Values from experiment

| formula | unit cell, measured |
|---|---|
| Pb2Bi6Te11 (trigonal) | c = 112.7 Å |
| TaSi2 (P6222, C40) | a = 4.78 Å, c = 6.56 Å |
| HgIn2Te4 (defect chalcopyrite, structure assignment marked uncertain, 298 K) | a = 6.186 Å, c = 12.37 Å |
| Zn0.9Cd0.1Se0.985Te0.015 (film, epitaxial layer, 298 K) | a = 5.704 Å |
| MnS2 (Pa-3, C2 (pyrite type)) | a = 6.108 Å |
| Rb2SiF6 (J1_1 (K2PtCl6 type)) | a = 8.47 Å |
| TiNiGe2 (I4/mmm, TiNiSi2 type, tetragonal) | a = 13.04 Å, c = 4.98 Å |
| Bi0.016WO3 (powder, hexagonal tungsten bronze, nominal Bi content 0.1, actual from XPS) | a = 7.4 Å, c = 7.6 Å |
| RuNb (β'' martensite, monoclinic, low-temperature phase) | a = 8.06 Å |
| TiC0.59 (ordered Ti2C type, ordered by annealing; basic B1 subcell, not the trigonal superstructure cell) | a = 4.324 Å |
| Pd75Se13Tl12 (P4/mmm, powder, AsPd5Tl type) | a = 4.029 Å, c = 7.003 Å |
| Mg(UO2)2(PO4)2(H2O)10 (saleeite) | a = 6.951 Å, b = 19.947 Å, c = 9.896 Å |